GeSnS₃'s band gap is 2.23 eV.

The band gap of Ru₂Ge₃ (high-temperature) is 0.34 eV.